Reported measurements

According to lab measurements, UO2 (for U) has an effective paramagnetic moment of 2.92 μB. According to lab measurements, Gd (above the Curie point, for Gd) has an effective paramagnetic moment of 7.95 μB. In the laboratory, MnBr2 (CdI2 type, for Mn) shows an effective paramagnetic moment of 5.84 μB. In the laboratory, NdOs4Sb12 (Im-3, filled skutterudite, low-temperature Curie-Weiss fit below about 50 K, for Nd) shows an effective paramagnetic moment of 2.35 μB. According to lab measurements, UCu2Ge2 (for U) has an effective paramagnetic moment of 2.1 μB. According to lab measurements, Ce2S3 (for Ce, 300 K) has an effective paramagnetic moment of 2.44 μB. According to lab measurements, NaTiS2 (from susceptibility at one temperature, for Ti, 297 K) has an effective paramagnetic moment of 0.8 μB. According to lab measurements, TcOF4 (for Tc, 298 K) has an effective paramagnetic moment of 1.76 μB.